Task: give the experimental result for InAs (mean over infrared transmission region).
Answer: refractive index 3.4

Q: What refractive index has been measured for RbGaOCO3(H2O) (at 589 nm, greatest principal value)?
A: 1.601.

Task: give the experimental result for KB5O8(H2O)4 (at 589 nm, greatest principal value).
Answer: refractive index 1.48

Q: What refractive index has been measured for HgGa2S4 (at 600.9 nm, along c, 298 K)?
A: 2.5549.

Task: give the experimental result for Pt (at 441 nm).
Answer: refractive index 1.94

Q: What refractive index has been measured for Bi12GeO20 (at 1064 nm)?
A: 2.44.

Task: give the experimental result for CsK2Sb (at 1064 nm).
Answer: refractive index 3.19

Task: give the experimental result for Mg3Si4O10(OH)2 (at 589 nm, talc, anisotropic crystal).
Answer: refractive index 1.59

Task: give the experimental result for CaHAsO4(H2O) (at 589 nm, haidingerite, greatest principal value).
Answer: refractive index 1.638

Task: give the experimental result for Pb2SO4F2 (C2/c, at 589 nm, grandreefite, least principal value).
Answer: refractive index 1.872

Task: give the experimental result for Mg2Si5Al4O18 (Cccm, at 589 nm, cordierite, middle principal value).
Answer: refractive index 1.55

Q: What refractive index has been measured for H2O (at 656.3 nm, ice, along c, 273 K)?
A: 1.3091.